SiO2 (amorphous, film, 2p3/2, for Si) | experimental | core-level binding energy 103 eV
MgO (O 1s, for O) | experimental | core-level binding energy 531 eV
Rh2O3 (3d5/2, standard sample, for Rh) | experimental | core-level binding energy 308.3 eV
Tm(IO3)3 (4f, ionization energy from vacuum level, main peak, for Tm) | experimental | core-level binding energy 17.2 eV